Measured properties

Experiments find that TiSe2 (pi plasmon only, q perpendicular to c, in the basal plane) has a bulk plasmon energy of 6.8 eV.
Experiments find that Pt80Co20 ((111) face, disordered alloy; value varies with primary electron energy) has a bulk plasmon energy of 22 eV.
Experiments find that Ti0.75Mo0.25 (Im-3m, β (bcc)) has a bulk plasmon energy of 19 eV.
Experiment gives Pt a bulk plasmon energy of 35 eV.
Experiment gives Cu a bulk plasmon energy of 20 eV.
Experiment gives C (film, evaporated carbon) a bulk plasmon energy of 20 eV.